Measured properties

Experiment gives Cu2HgI4 (P42/nmc, tetragonal) a density of 6.1 g/cm³. Experiments find that CuCl2 (C2/m) has a density of 3.4 g/cm³. Experiment gives P (red) a density of 2.2 g/cm³. Experiments find that Ga3Nd3Ge2S3O10 (hexagonal, calculated from X-ray cell) has a density of 5.4 g/cm³. Experiment gives Ag2S (Im-3m, argentite) a density of 7 g/cm³. Experiments find that ZnAl2S4 (P63mc, wurtzite, experimental density) has a density of 2.6 g/cm³. Experiment gives Ge5Bi2Te8 (trigonal) a density of 6.9 g/cm³. Experiments find that Be (polycrystal, I-70A grade, slight BeO content) has a density of 1.9 g/cm³. Experiment gives TiN (theoretical (fully dense) value) a density of 5.4 g/cm³. Experiment gives Li2MnO3 (C2/m, powder, monoclinic C/2m) a density of 3.9 g/cm³. Experiments find that Ta (Im-3m, bcc, 293 K) has a density of 17 g/cm³. Experiments find that BaCu2Fe16O27 (W-type hexagonal ferrite) has a density of 5.4 g/cm³. Experiments find that HgAl2Te4 (I-4, defect chalcopyrite, structure assignment marked uncertain) has a density of 5.8 g/cm³. Experiments find that MgAl2O4 (spinel, specific gravity of mineral) has a density of 3.5 g/cm³. Experiments find that Y2(SO4)3(H2O)8 has a density of 2.5 g/cm³. Experiments find that Fe3S4 (Fd-3m, greigite) has a density of 4 g/cm³. Experiments find that LiAlSi2O6 (α-spodumene) has a density of 3.2 g/cm³. Experiments find that H2O (ice Ih) has a density of 0.92 g/cm³. Experiments find that SiO2 (beta-quartz, high-temperature phase, stable above 573 C) has a density of 2.5 g/cm³. Experiment gives Tl (initial density of shock-test sample) a density of 12 g/cm³. Experiment gives Cr2AlC (theoretical (X-ray) density) a density of 5.2 g/cm³. Experiments find that KLaO2 (R-3m, α-NaFeO2 type) has a density of 4.7 g/cm³. Experiments find that ZnO (powder, relative density of pigment) has a density of 5.6 g/cm³. Experiments find that U (α, 448 K) has a density of 19 g/cm³.